Measured properties

Ne (Fm-3m, fcc, for Ne-Ne) by measurement -> bond length 3.1 Å
Nb (Im-3m, bcc, for Nb-Nb, 298 K) by measurement -> bond length 2.85 Å
Mn4Si7 (P-4c2, shortest of several inequivalent distances, for Mn-Si) by measurement -> bond length 2.272 Å
CaNi2P2 (I4/mmm, ThCr2Si2 type, for P-P) by measurement -> bond length 2.3 Å
Ba1.14Mo8O16 (Mo1-O2' capping, distorted cluster, for Mo-O) by measurement -> bond length 2.104 Å
MnO (Fm-3m, NaCl type, for Mn-O) by measurement -> bond length 2.222 Å
CaFFeAs (P4/nmm, ZrCuSiAs type, for Fe-As) by measurement -> bond length 2.4 Å
U (Cmcm, α-U, for U-U) by measurement -> bond length 2.76 Å
Fe40Ni40B20 (amorphous, for Ni-Ni, 298 K) by measurement -> bond length 2.51 Å
MnTe (P63/mmc, α, NiAs type, for Mn-Te, 298 K) by measurement -> bond length 2.912 Å
Ca3Al2Si3O12 (grossular, mean over octahedral site, for Al-O) by measurement -> bond length 1.924 Å
Sr (Fm-3m, α, fcc, for Sr-Sr, 298 K) by measurement -> bond length 4.302 Å